As measured, GaAs (extrapolated from 273.2 K, 300 K) is found to have a heat capacity of 46 J/(mol K). As measured, Cd (mean over range, 273 to 373 K) is found to have a heat capacity of 25.9 J/(mol K). As measured, TlCl (298 K) is found to have a heat capacity of 50.9 J/(mol K). ZrF4 (298 K) was studied experimentally, and its heat capacity equals 103.7 J/(mol K).